[measured] ThGeO4 (I41/amd, powder, zircon, 1273 K): unit cell = a = 7.26 Å, c = 6.581 Å
[measured] Am2S3 (I-43d, Th3P4 type): unit cell = a = 8.445 Å
[measured] Tl3Sn2Se5 (tetragonal): unit cell = a = 8.36 Å
[measured] Be3N2 (Ia-3, cubic D5_3): unit cell = a = 8.148 Å
[measured] Na2Al2Si3O10(H2O)2 (natrolite): unit cell = a = 18.3 Å, b = 18.63 Å, c = 6.6 Å
[measured] BaB2O4 (R3c, β): unit cell = a = 12.532 Å, c = 12.717 Å
[measured] Mn2GaC (P63/mmc): unit cell = a = 2.9 Å, c = 12.55 Å
[measured] LaBa2Cu3O7: unit cell = a = 3.93 Å
[measured] AuAl (mP8): unit cell = a = 6.415 Å, b = 3.331 Å, c = 6.339 Å
[measured] Li2Sr4B12O23: unit cell = a = 6.466 Å, b = 8.488 Å, c = 15.334 Å
[measured] Np (α, orthorhombic, 293 K): unit cell = a = 4.723 Å, b = 4.887 Å, c = 6.663 Å
[measured] Sr3Ge2O4Se3 (trigonal): unit cell = a = 10.243 Å, c = 8.449 Å
[measured] GeTe (rhombohedrally distorted NaCl type): unit cell = a = 4.19 Å, c = 10.6 Å
[measured] YBa2Cu3O6.35 (P4/mmm): unit cell = a = 3.858 Å, c = 11.791 Å
[measured] Li2CO3 (zabuyelite): unit cell = c = 6.193 Å
[measured] ThOS (tetragonal): unit cell = a = 3.96 Å, c = 6.75 Å
[measured] Ti4AlN3 (P63/mmc): unit cell = a = 2.99 Å, c = 23.37 Å
[measured] Al2O3 (sapphire): unit cell = a = 4.76 Å
[measured] SrMoO4: unit cell = a = 5.371 Å, c = 11.964 Å
[measured] Pr2NiO4 (distorted K2NiF4 type, pseudo-tetragonal cell): unit cell = a = 3.845 Å, c = 12.44 Å
[measured] Li2AuGa (fcc, 16 atoms per cell): unit cell = a = 6.188 Å
[measured] LaGaO3 (rhombohedral, hexagonal cell, 1173 K): unit cell = a = 5.579 Å, c = 13.54 Å
[measured] TbMo6Se8 (R-3, rhombohedral, hexagonal axes): unit cell = a = 9.42 Å, c = 11.8 Å
[measured] LiHf2(PO4)3 (hexagonal axes): unit cell = a = 8.82 Å, c = 22.03 Å
[measured] Xe (Fm-3m, fcc, very low temperature): unit cell = a = 6.1 Å
[measured] Ag2Te (high-temperature, approximately C1 type, above 150 C): unit cell = a = 6.57 Å
[measured] Cu4Sn7S16 (polycrystal, rhombohedral, mechanically alloyed, spark plasma sintered at 600 C): unit cell = a = 7.374 Å, c = 36.028 Å
[measured] NaNCS (orthorhombic, 298 K): unit cell = a = 13.45 Å, b = 4.1 Å, c = 5.66 Å
[measured] AlPO4 (monoclinic, 463 K): unit cell = a = 5.08 Å, b = 5.07 Å, c = 8.299 Å
[measured] K2ZrSi3O9 (P63/m, wadeite): unit cell = a = 6.893 Å, c = 10.172 Å
[measured] Mn3TeO6 (R-3, Mg3TeO6 type): unit cell = a = 8.875 Å, c = 10.68 Å
[measured] Cu2S (high-chalcocite (Cu2S II, hexagonal), 425 K): unit cell = a = 3.961 Å, c = 6.722 Å